Measured properties

compound & method & standard entropy [J/(mol K)] \\
\hline
SnI2 (298 K) & experiment & 168 \\
AgBr (298 K) & experiment & 107 \\
CaCO3 (calcite, 298.15 K) & experiment & 91.7 \\
CaC2O4(H2O) (298 K) & experiment & 156.5 \\
Cs2SO4 (298 K) & experiment & 212 \\
CuS (298 K) & experiment & 66 \\
S (298.15 K) & experiment & 32.056 \\
CrCl3 (298 K) & experiment & 125.6 \\
Be2SiO4 (phenakite, 298 K) & experiment & 63.4 \\
CuBr (F-43m, zincblende, 298 K) & experiment & 96.07 \\
HgBr2 (298 K) & experiment & 171 \\
Ga (orthorhombic, marked uncertain, 298 K) & experiment & 41.1 \\
FeCl3 (molysite, 298.15 K) & experiment & 142.3 \\
Nd14W4O33 & experiment & 1439 \\
Sn (white, tetragonal, 298 K) & experiment & 51.18 \\
C (graphite, 298 K) & experiment & 5.795 \\
CaSiO3 (pseudo-wollastonite, 298 K) & experiment & 87.36 \\
SrSeO3 (derived from Gibbs energy and enthalpy, 298.15 K) & experiment & 104.66 \\
As2S3 (298 K) & experiment & 163.7 \\
Mg7Si8O22(OH)2 (cummingtonite, 298 K) & experiment & 542 \\
ZnCO3 (R-3c, smithsonite, 298 K) & experiment & 82.4 \\
Mg3Si2O5(OH)4 (chrysotile, 298.15 K) & experiment & 220.13 \\
CaTiO3 (perovskite, 298 K) & experiment & 93.722 \\
HgWO4 (298 K) & experiment & 154 \\